Experiments find that CaCO3 (calcite, isotropic polycrystal average) has a longitudinal speed of sound of 6.5 km/s.
Experiment gives CaO (Fm-3m, rock salt, Hill average of single-crystal constants, 298 K) a longitudinal speed of sound of 8.2 km/s.
Experiments find that MgSiO3 (ilmenite, VRH aggregate from single-crystal moduli, 298 K) has a longitudinal speed of sound of 10 km/s.
Experiments find that MgO (Fm-3m, polycrystal, periclase, 307.6 K) has a longitudinal speed of sound of 9.8 km/s.
Experiment gives CdS (along c) a longitudinal speed of sound of 4.5 km/s.
Experiments find that Mg1.81Fe0.19SiO4 (olivine, oblique direction, approximate orientation, along bisector of (100) and (013) normals) has a longitudinal speed of sound of 8.9 km/s.
Experiments find that Sn (plate (bulk) velocity) has a longitudinal speed of sound of 3.3 km/s.
Experiments find that Cr has a longitudinal speed of sound of 6.6 km/s.
Experiments find that ZnS (along [111], 300 K) has a longitudinal speed of sound of 5.7 km/s.